| composition | piezoelectric coefficient d21 [pC/N], experimental |
|---|---|
| Li2SO4(H2O) | -3.6 |